| composition | Vickers hardness [kgf/mm²], experimental |
|---|---|
| Au3Cu2PbTe2 (bilibinskite, average, 20 g load, natural mineral) | 381 |